NdB6 by measurement -> melting point 2883 K
NH3BH3 by measurement -> melting point 377 K
TiSi2 by measurement -> melting point 1811 K
Cu (Fm-3m, fcc) by measurement -> melting point 1356 K
In (face-centered tetragonal) by measurement -> melting point 429.5 K
Ti5Si3 by measurement -> melting point 2390 K
LiNO3 by measurement -> melting point 523 K
Lu by measurement -> melting point 1936 K
Ga1.2In0.8Se3 (cubic) by measurement -> melting point 1143 K
Ca (β) by measurement -> melting point 1123 K
EuO by measurement -> melting point 2131 K
BeAl2O4 (orthorhombic) by measurement -> melting point 2143 K
Ga0.8In1.2Se3 (hexagonal) by measurement -> melting point 1103 K
HgIn2Se4 (I-4, defect chalcopyrite) by measurement -> melting point 1100 K
H2Se by measurement -> melting point 209.15 K
Fe2O3 by measurement -> melting point 1839 K
GaAs by measurement -> melting point 1510 K
Ir (Fm-3m, fcc) by measurement -> melting point 2739 K
S2F2 (FSSF isomer) by measurement -> melting point 140 K
EuBr2 by measurement -> melting point 956.15 K
MgO (periclase) by measurement -> melting point 3070 K
Cr2O3 (R-3c, corundum) by measurement -> melting point 2600 K
VC0.88 by measurement -> melting point 2970 K
FeAl2O4 by measurement -> melting point 2053 K